Reported measurements

When Ta (Im-3m, bcc, for Ta) is measured, the activation energy of diffusion is 4.1 eV.
Researchers measured Si (neutral-defect term of the doping-dependent diffusivity, for Sb) and found that its activation energy of diffusion is 3.6 eV.